Task: give the experimental result for Y3Ga5O12 (Ia-3d, garnet, average from measured elastic constants).
Answer: Young's modulus 235 GPa

Q: What Young's modulus has been measured for SiC (6H)?
A: 488 GPa.

Task: give the experimental result for ZrCoSb (polycrystal, half-Heusler).
Answer: Young's modulus 207 GPa

Q: What Young's modulus has been measured for Zr (polycrystal, pure annealed)?
A: 94.5 GPa.